Laboratory data

PbO2 (P42/mnm, plattnerite, 298.15 K) by measurement -> standard entropy 72 J/(mol K)
SiC (cubic, 298 K) by measurement -> standard entropy 16 J/(mol K)
HfB2 (hexagonal, 298 K) by measurement -> standard entropy 43 J/(mol K)
NaAlSi2O6 (jadeite, 298.15 K) by measurement -> standard entropy 134 J/(mol K)
VN (298 K) by measurement -> standard entropy 37 J/(mol K)
BaCl2 (Pnma, α, PbCl2 type, 298 K) by measurement -> standard entropy 124 J/(mol K)
Ti2O3 (trigonal, 298 K) by measurement -> standard entropy 77 J/(mol K)
NaBH4 (298 K) by measurement -> standard entropy 105 J/(mol K)
Mo4O11 by measurement -> standard entropy 290 J/(mol K)
ZnGeAs2 by measurement -> standard entropy 151 J/(mol K)
LiAlO2 (298 K) by measurement -> standard entropy 53 J/(mol K)
SrTiO3 (cubic) by measurement -> standard entropy 109 J/(mol K)
InBr (orthorhombic, 298 K) by measurement -> standard entropy 112 J/(mol K)
CsBrO3 (298.15 K) by measurement -> standard entropy 164 J/(mol K)
BaSO4 (barite, 298 K) by measurement -> standard entropy 132 J/(mol K)
MnO (298 K) by measurement -> standard entropy 60 J/(mol K)
AlOCl (orthorhombic, 298 K) by measurement -> standard entropy 54 J/(mol K)
GdF3 (orthorhombic, 298.15 K) by measurement -> standard entropy 115 J/(mol K)
MgAl2O4 (Fd-3m, spinel, includes disorder from about 15% inversion, 298.15 K) by measurement -> standard entropy 89 J/(mol K)
FeS (troilite, 298.15 K) by measurement -> standard entropy 60 J/(mol K)
Np (α, 298.15 K) by measurement -> standard entropy 50 J/(mol K)
Sb4O6 (cubic, 298 K) by measurement -> standard entropy 221 J/(mol K)
MnWO4 (monoclinic, 298 K) by measurement -> standard entropy 141 J/(mol K)
B4C (298 K) by measurement -> standard entropy 27 J/(mol K)
CrB (298 K) by measurement -> standard entropy 24 J/(mol K)
HgO (298 K) by measurement -> standard entropy 70 J/(mol K)
Sr(NO3)2(H2O)4 (298 K) by measurement -> standard entropy 369 J/(mol K)
Rb (298 K) by measurement -> standard entropy 76 J/(mol K)
WO2.72 (298.15 K) by measurement -> standard entropy 69 J/(mol K)
CrCl3 (D0_4, 298 K) by measurement -> standard entropy 123 J/(mol K)
Na2CO3(H2O)10 (298.15 K) by measurement -> standard entropy 563 J/(mol K)
ZrSiO4 (298.15 K) by measurement -> standard entropy 84 J/(mol K)